Experimental results

Researchers measured Mg (solid at melting point, 923 K) and found that its thermal conductivity is 141 W/(m K).

Researchers measured Fe (electrolytic iron reference material, 293 K) and found that its thermal conductivity is 77.9 W/(m K).